Laboratory data

compound & method & resistivity [μΩ cm] \\
\hline
Ta5Ge3 & experiment & 160 \\
Ta (bcc) & experiment & 12 \\
Cu (drawn, 113 K) & experiment & 0.49 \\
Pt (fcc) & experiment & 10 \\